Values from experiment

Measurements on KBr (Fm-3m, B1, adiabatic, 298 K) yield an elastic constant C11 of 34.19 GPa.
Measurements on BAs (F-43m, zincblende, 298 K) yield an elastic constant C11 of 285 GPa.